Researchers measured Gd2O3 (298 K) and found that its formation enthalpy is -433.9 kcal/mol.
Researchers measured RbF (298 K) and found that its formation enthalpy is -133 kcal/mol.
Researchers measured LiOH and found that its formation enthalpy is -116.1 kcal/mol.
Researchers measured TeO2 (298 K) and found that its formation enthalpy is -78 kcal/mol.
Researchers measured Na2HPO3 (298 K) and found that its formation enthalpy is -338 kcal/mol.
When CeIn3 (Pm-3m, AuCu3 type, 298 K) is measured, the formation enthalpy is -47.88 kcal/mol.
When H3PO2 is measured, the formation enthalpy is -144 kcal/mol.
Researchers measured FeP (298 K) and found that its formation enthalpy is -28 kcal/mol.
Researchers measured AlH3 (298 K) and found that its formation enthalpy is -2.7 kcal/mol.
When AlF3 (298 K) is measured, the formation enthalpy is -356 kcal/mol.
When BeCl2(H2O)4 (298 K) is measured, the formation enthalpy is -436.8 kcal/mol.
When HgI2 (red, 298 K) is measured, the formation enthalpy is -25.3 kcal/mol.